Ti0.9Ir0.1 (bcc) was studied experimentally, and its superconducting temperature equals 4 K.
YBa2Cu3O6.7 was studied experimentally, and its superconducting temperature equals 61 K.
As measured, CoSi2 (approximate) is found to have a superconducting temperature of 1 K.
As measured, CeO0.9F0.1FeAs is found to have a superconducting temperature of 39 K.
Nb3Ge (Pm-3n, A15, highest value, near ideal stoichiometry) was studied experimentally, and its superconducting temperature equals 23 K.
Ba2CaCu2O6 (0212, highest reported, nominal oxygen content) was studied experimentally, and its superconducting temperature equals 90 K.
As measured, Nb3Sn0.9Tl0.1 (Pm-3n, A15) is found to have a superconducting temperature of 18 K.
CaAlSi was studied experimentally, and its superconducting temperature equals 8 K.
Sr4Sc2O6Ni2P2 was studied experimentally, and its superconducting temperature equals 3.3 K.
Sm0.95La0.05FeAsO0.85F0.15 was studied experimentally, and its superconducting temperature equals 52 K.
As measured, LaRu4P12 (skutterudite) is found to have a superconducting temperature of 7 K.
TlBa2CaCu2O7 (polycrystal) was studied experimentally, and its superconducting temperature equals 105 K.